Values from experiment

## La2Ti2O7
Lab-measured results
ferroelectric Curie temperature: 1500 °C

## Pb3NiNb2O9 (perovskite, relaxor)
Lab-measured results
ferroelectric Curie temperature: -120 °C

## Pb0.6Sr0.4Nb2O6 (ceramic)
Lab-measured results
ferroelectric Curie temperature: 310 °C

## BaZr0.08Ti0.92O3 (ceramic)
Lab-measured results
ferroelectric Curie temperature: 99 °C

## (NH4)LiSO4
Lab-measured results
ferroelectric Curie temperature: 186 °C

## LiNbO3
Lab-measured results
ferroelectric Curie temperature: 1150 °C

## Bi3.5Nd0.5Ti3O12 (ceramic, sintered at 1050 C)
Lab-measured results
ferroelectric Curie temperature: 645 °C

## Ba0.85Ca0.15Zr0.1Ti0.9O3 (ceramic, approximate value)
Lab-measured results
ferroelectric Curie temperature: 75 °C